Measurements on Na7(PO4)2F(H2O)19 (at 589 nm) yield a refractive index of 1.4519.

Measurements on NaCaB5O6(OH)6(H2O)5 (P-1, at 589 nm, ulexite, middle principal value) yield a refractive index of 1.505.

Measurements on KAlSi2O6 (at 589 nm, leucite, single value) yield a refractive index of 1.51.

Measurements on MgSO4(H2O)6 (at 589 nm, hexahydrite, greatest principal value) yield a refractive index of 1.465.